Measured properties

composition, source, bond length [Å]
"VCu3S4 (P-43m, sulvanite, for V-Cu)", measured, 2.7
"Cu4Bi4S9 (Pnma, within S2 group, for S-S)", measured, 2.1
"UGa5Co (P4/mmm, HoGa5Co type, for U-Ga)", measured, 3
"Ho4(Si3O10)(SiO4) (P-1, type B rare-earth disilicate, triclinic, average over four eightfold-coordinated Ho sites, for Ho-O)", measured, 2.4